Experimental results

SeAlCl7 by measurement -> melting point 163.8 °C